Measured properties

According to lab measurements, Ca (polycrystal, 99% pure, 273.2 K) has a thermal conductivity of 185 W/(m K). According to lab measurements, Ca0.9Dy0.1MnO3 (polycrystal, 300 K) has a thermal conductivity of 2.5 W/(m K).